Laboratory data

formula & method & melting point [°C] \\
\hline
Mg2SiO4 (forsterite, approximate) & experiment & 1900 \\
CaC2 (CaC2 type) & experiment & 2300 \\
Pd2Si (approximate) & experiment & 1400 \\
H2O (ice) & experiment & 0 \\
CuInTe2 (I-42d, chalcopyrite) & experiment & 790 \\
W2C (hexagonal) & experiment & 2730 \\
Ba(NbO3)2 & experiment & 1460 \\
CaSeO3 & experiment & 920 \\